Table 2. Band gap of some solids
Material	E_g (eV)
YTiO₃	1.0
BaBi₄Ti₄O₁₅	3.3